Experimental results

## Ag2O (cubic, C3 type)
Measured results
unit cell: a = 4.74 Å

## Sr1.273CoO3 (2H-BaNiO3-related modulated composite)
Measured results
unit cell: a = 9.51 Å

## BN (cubic (c-BN))
Measured results
unit cell: a = 3.62 Å

## Rb2CsC60 (Fm-3m, fcc)
Measured results
unit cell: a = 14.43 Å

## ZnV2O4 (Fd-3m, spinel)
Measured results
unit cell: a = 8.41 Å

## CaAl12O19 (hexagonal)
Measured results
unit cell: a = 5.54 Å, c = 21.82 Å

## AuSb2 (cubic)
Measured results
unit cell: a = 6.64 Å

## LaHg (A2, possibly ordered as B2)
Measured results
unit cell: a = 3.84 Å

## Lu6Co17.6In14 (Pm-3)
Measured results
unit cell: a = 8.65 Å

## Mo
Measured results
unit cell: a = 3.14 Å

## Al13Co4 (η, C-centred monoclinic, Al-deficient crystal, 43.85 wt% Co)
Measured results
unit cell: a = 15.18 Å, b = 8.12 Å, c = 12.34 Å

## Sm0.84Gd0.16S (gold metallic phase, as grown, before cooling, 298 K)
Measured results
unit cell: a = 5.68 Å

## Rb2NaCuF6 (Fm-3m, cubic elpasolite)
Measured results
unit cell: a = 8.37 Å

## CsV2O5 (monoclinic)
Measured results
unit cell: a = 7.02 Å, b = 9.9 Å, c = 7.78 Å

## Na3AlP8O23 (P4132)
Measured results
unit cell: a = 11.87 Å

## Cu2HgSnSe4 (tetragonal)
Measured results
unit cell: c = 11.47 Å